Values from experiment

| compound | pressure derivative of the bulk modulus, measured |
|---|---|
| Mg1.8Fe0.2SiO4 (Fd-3m, ringwoodite) | 4.7 |
| V3Si (adiabatic, 298 K) | 4.3 |
| SnSe | 6.3 |
| MgO (periclase, isothermal, 300 K) | 4.1 |
| KF (carobbiite, isothermal) | 5.4 |
| Li (298 K) | 3.6 |
| SiO2 (P42/mnm, stishovite, isothermal, two-parameter fit, 298 K) | 5.7 |
| Mg (isothermal, 298 K) | 4.8 |
| LuLiF4 (I41/a, tetragonal I4_1/a, Birch-Murnaghan fit to experimental P-V data) | 5.6 |
| NaI (Fm-3m, NaCl structure, Murnaghan fit to 45 kbar) | 4.2 |
| BaO2 | 3 |
| Cr2O3 (R-3c, eskolaite, corundum type, 300 K) | 2 |